Experimental results

## FeNb2O6 (Pbcn)
Measured results
magnetic order: antiferromagnetic

## Mn0.33Cr0.67S (NaCl type)
Measured results
magnetic order: antiferromagnetic

## Ce2Ni3Ge5
Measured results
magnetic order: antiferromagnetic

## GdMo6Se8 (Chevrel phase)
Measured results
magnetic order: antiferromagnetic

## ZnCr2Se4 (Fd-3m, spinel, helical spin structure)
Measured results
magnetic order: antiferromagnetic

## FeOF (P42/mnm)
Measured results
magnetic order: antiferromagnetic

## Gd3Co11B4 (P6/mmm)
Measured results
magnetic order: ferrimagnetic

## HoNi2B2C (powder, zero applied field, 2 K)
Measured results
magnetic order: antiferromagnetic

## LaSr2Mn2O7 (bulk)
Measured results
magnetic order: antiferromagnetic

## Fe2O3 (R-3c, hematite, canted above the Morin transition, weak ferromagnetism)
Measured results
magnetic order: antiferromagnetic

## GdBa2Cu3O7 (Gd sublattice, coexists with superconductivity)
Measured results
magnetic order: antiferromagnetic

## Gd2S3 (Pnma, α)
Measured results
magnetic order: antiferromagnetic